Laboratory data

NdPO4 (monoclinic) | experimental | unit cell a = 6.72 Å, b = 6.93 Å, c = 6.37 Å
YBa2Cu3O7 (powder, orthorhombic, nominal oxygen content, 7±δ) | experimental | unit cell a = 3.82 Å, b = 3.89 Å, c = 11.67 Å
CuIn(Se0.75S0.25)2 | experimental | unit cell a = 5.71 Å, c = 11.43 Å
Ta3Co3C (Fd-3m, eta (filled Ti2Ni type)) | experimental | unit cell a = 11.62 Å
PbI2 (P-3m1, CdI2 type (C6)) | experimental | unit cell a = 4.59 Å
BaTiO3 (orthorhombic perovskite, 263 K) | experimental | unit cell a = 5.68 Å, b = 5.67 Å, c = 3.99 Å
Ti2Nb10O29 (monoclinic) | experimental | unit cell a = 15.57 Å, b = 3.81 Å, c = 20.54 Å
ThSe2 (PbCl2 type, Pmnb setting) | experimental | unit cell b = 7.61 Å
CuCr2Te3I | experimental | unit cell a = 11.12 Å
PbCd0.25Mn0.25Nb0.5O3 (perovskite, perovskite subcell, superstructure present) | experimental | unit cell a = 4.06 Å
BaHg11 (cubic) | experimental | unit cell a = 9.59 Å
Ba10(CrO4)6Cl2 (P63/m, apatite) | experimental | unit cell c = 7.73 Å
Ag8SiS6 (orthorhombic) | experimental | unit cell a = 15.04 Å
CuAlGeSe4 (tetragonal, cell with a = 557.5 pm) | experimental | unit cell c = 10.68 Å
LiOH (P4/nmm, tetragonal) | experimental | unit cell a = 3.55 Å, c = 4.33 Å
H3NBH3 (orthorhombic (low-temperature), 200 K) | experimental | unit cell a = 5.42 Å
UBi (Fm-3m, NaCl type) | experimental | unit cell a = 6.36 Å
TiCrIr2B2 (P-62m, 298 K) | experimental | unit cell c = 3.18 Å
ScGaZn5O8 (R-3m, (1,5)-type) | experimental | unit cell a = 3.26 Å, c = 57.1 Å
Nd6CoGe2S14 (hexagonal) | experimental | unit cell a = 10.09 Å
ZnEr2S4 (olivine type) | experimental | unit cell a = 13.34 Å, b = 7.79 Å, c = 6.3 Å
YS (Fm-3m, NaCl type) | experimental | unit cell a = 5.47 Å
AlN (Fm-3m, rocksalt) | experimental | unit cell a = 4.04 Å
Nb0.9Mo0.1Se2 (P63/mmc, 2Ha-NbS2 type) | experimental | unit cell a = 3.43 Å, c = 12.55 Å
ZrO2 (monoclinic) | experimental | unit cell a = 5.15 Å, b = 5.2 Å, c = 5.32 Å
CeYbS3 (NdYbS3 type) | experimental | unit cell a = 12.65 Å, b = 9.46 Å, c = 3.9 Å
(NH4)8P8O24(Te(OH)6)(H2O)2 | experimental | unit cell a = 15.15 Å, b = 11.05 Å, c = 12.19 Å
TiAl (P4/mmm, γ (L1_0)) | experimental | unit cell a = 3.99 Å, c = 4.07 Å
DyFe4.9Ga7.1 (I4/mmm, ThMn12 type) | experimental | unit cell a = 8.66 Å, c = 5.09 Å
MgCa2(CO3)2(B(OH)4)2(H2O)4 (carboborite) | experimental | unit cell a = 11.01 Å, b = 6.67 Å, c = 10.69 Å
TmFeAl (P63/mmc, MgZn2 type) | experimental | unit cell a = 5.32 Å, c = 8.67 Å
Bi3.25Pr0.75Ti3O12 (powder, orthorhombic) | experimental | unit cell a = 5.41 Å, b = 5.42 Å, c = 32.82 Å